## SiC (F-43m, (100) face, 3C, grown on 3C-SiC, with Ni)
Experimental results
Schottky barrier for electrons: 0.54 eV

## ZnO (with Au, 300 K)
Experimental results
Schottky barrier for electrons: 0.65 eV

## Si ((100) face, epitaxial interface, possibly 8-fold, with CoSi2)
Experimental results
Schottky barrier for electrons: 0.78 eV

## Ge (n-type, with Ir, 300 K)
Experimental results
Schottky barrier for electrons: 0.42 eV

## Si (n-type Si, contact is silicide formed by reaction of the metal, with Dy)
Experimental results
Schottky barrier for electrons: 0.37 eV

## GaAs (co-sputtered contact, with WAl)
Experimental results
Schottky barrier for electrons: 0.71 eV

## Si ((001) face, n-type, centre of Gaussian barrier distribution, standard deviation 0.005 eV, with Au)
Experimental results
Schottky barrier for electrons: 0.82 eV

## SiC (P63mc, (0001) face, 4H, n-type, contact annealed at 300 C, with Pd)
Experimental results
Schottky barrier for electrons: 1.3 eV

## GaSb (n-type; average where reported values spread, with Cu, 300 K)
Experimental results
Schottky barrier for electrons: 0.47 eV

## Ga2O3 (C2/m, 6e+16 carriers per cm³, β, n-type, plain Schottky diode, ideality factor 1.05, with Cu)
Experimental results
Schottky barrier for electrons: 0.98 eV

## SiO2 (amorphous, film, relative to Al barrier taken as 3.2 eV, with Mg)
Experimental results
Schottky barrier for electrons: 2.4 eV

## GaAs ((110) face, n-type, clean surface, with Ag)
Experimental results
Schottky barrier for electrons: 0.82 eV